{"formula": "Fe20Si13O44(OH)11 (deerite, site B, octahedral Fe3+, for Fe, 298 K)", "source": "experimental", "quadrupole splitting [mm/s]": 0.59}
{"formula": "Fe3Al2(SiO4)3 (almandine, Fe2+, dodecahedral site, for Fe, 77 K)", "source": "experimental", "quadrupole splitting [mm/s]": 3.66}
{"formula": "YCo12B6 (18g site, doped with 0.5 wt% 57Fe, for Fe, 298 K)", "source": "experimental", "quadrupole splitting [mm/s]": 0.63}
{"formula": "MnTiO3 (R-3, MnTiO3 I, ilmenite, doped with 1 mol% 57FeTiO3, for Fe, 298 K)", "source": "experimental", "quadrupole splitting [mm/s]": 0.83}
{"formula": "CoFeF5(H2O)2 (Fe3+ site, for Fe, 297 K)", "source": "experimental", "quadrupole splitting [mm/s]": 0.55}
{"formula": "Fe2(MoO4)3 (for Fe, 298 K)", "source": "experimental", "quadrupole splitting [mm/s]": 0.25}
{"formula": "Sn2F6 (α, Sn(IV) site, for Sn)", "source": "experimental", "quadrupole splitting [mm/s]": 0.68}
{"formula": "Fe3(PO4)2(H2O)8 (vivianite, Fe2+ at M1 site, for Fe)", "source": "experimental", "quadrupole splitting [mm/s]": 2.33}
{"formula": "FeOOH (γ (lepidocrocite), for Fe, 298 K)", "source": "experimental", "quadrupole splitting [mm/s]": 0.59}
{"formula": "Mg0.9Fe0.1SiO3 (garnet, Fe2+ at eight-coordinated site, for Fe, 298 K)", "source": "experimental", "quadrupole splitting [mm/s]": 3.6}
{"formula": "FeNiF5(H2O)2 (for Fe, 80 K)", "source": "experimental", "quadrupole splitting [mm/s]": 0.5}
{"formula": "SrFe11O19 (P63/mmc, powder, magnetoplumbite, 2a site, nominal Fe-deficient composition, for Fe, 298 K)", "source": "experimental", "quadrupole splitting [mm/s]": 0.16}